Measurements on SiO2 (amorphous, for Cu, 523 to 573 K) yield an activation energy of diffusion of 0.93 eV.
By experiment, one obtains for PbTe (approximate; similar for Te-rich Pb0.99Te1.01 and Na-doped crystals, for In) an activation energy of diffusion of 1.5 eV.
By experiment, one obtains for Au (vacancy-assisted, for Au, 1073 K) an activation energy of diffusion of 1.8 eV.
Measurements on TiO2 (for O, 983 to 1573 K) yield an activation energy of diffusion of 2.6 eV.
Measurements on ZnS (for Zn, 1213 to 1303 K) yield an activation energy of diffusion of 3.3 eV.
Measurements on Ti (Im-3m, β, above about 1200 C, for P) yield an activation energy of diffusion of 2.5 eV.
By experiment, one obtains for NiS (for Ni, in the basal plane, 998 to 1153 K) an activation energy of diffusion of 1.1 eV.
By experiment, one obtains for Cd0.74Mn0.26Te (Te2-saturated vapour, for Cd, 723 to 1073 K) an activation energy of diffusion of 2.2 eV.
By experiment, one obtains for Si (neutral defect component, equilibrium, for Ga) an activation energy of diffusion of 3.4 eV.
By experiment, one obtains for SiC (α, for C, along c, 2123 to 2423 K) an activation energy of diffusion of 7.4 eV.
By experiment, one obtains for Ge (interstitial Cu diffusivity, not effective diffusivity, for Cu) an activation energy of diffusion of 0.33 eV.
By experiment, one obtains for Zr0.81Y0.19O1.9 (fluorite, for O) an activation energy of diffusion of 1 eV.
Measurements on SiC (for Al) yield an activation energy of diffusion of 6.1 eV.
Measurements on GaAs (5 s anneals, for Si, 873 to 1273 K) yield an activation energy of diffusion of 2.5 eV.
By experiment, one obtains for Si (for P) an activation energy of diffusion of 3.6 eV.
By experiment, one obtains for Fe (bcc, measured in Fe-1 wt% Be alloy, for Be) an activation energy of diffusion of 2.3 eV.